{"formula": "Na3UF8 (I4/mmm, tetragonal)", "source": "experimental", "unit cell": "a = 5.47 Å, c = 10.94 Å"}
{"formula": "YBa2Cu3O6.93 (orthorhombic)", "source": "experimental", "unit cell": "a = 3.82 Å, b = 3.89 Å, c = 11.68 Å"}
{"formula": "Mo (Im-3m, bcc, 298 K)", "source": "experimental", "unit cell": "a = 3.15 Å"}
{"formula": "Mn7(SiO4)3(OH)2 (leukophoenicite)", "source": "experimental", "unit cell": "a = 10.84 Å, b = 4.83 Å, c = 11.32 Å"}